Reported measurements

According to lab measurements, Zn has a heat of fusion of 7.12 kJ/mol.
According to lab measurements, U has a heat of fusion of 8.518 kJ/mol.
In the laboratory, CaCl2 (orthorhombic) shows a heat of fusion of 28.37 kJ/mol.
In the laboratory, MnS (α) shows a heat of fusion of 26.1 kJ/mol.
In the laboratory, KAlSi3O8 (C2/m, sanidine) shows a heat of fusion of 61.5 kJ/mol.
According to lab measurements, SnCl2 (rhombic) has a heat of fusion of 12.6 kJ/mol.
In the laboratory, MoOF4 shows a heat of fusion of 4 kJ/mol.
According to lab measurements, Ni2SiO4 (olivine) has a heat of fusion of 221 kJ/mol.
In the laboratory, O2 (solid) shows a heat of fusion of 0.4451 kJ/mol.
According to lab measurements, Rb has a heat of fusion of 2.351 kJ/mol.
In the laboratory, MnBr2 (P-3m1, C6) shows a heat of fusion of 33.47 kJ/mol.
According to lab measurements, Ga has a heat of fusion of 5.57 kJ/mol.
According to lab measurements, GeTe has a heat of fusion of 47.3 kJ/mol.
In the laboratory, Y2O3 shows a heat of fusion of 81 kJ/mol.
According to lab measurements, As2S3 has a heat of fusion of 28.26 kJ/mol.
According to lab measurements, H2O (ice, at normal melting point) has a heat of fusion of 6.007 kJ/mol.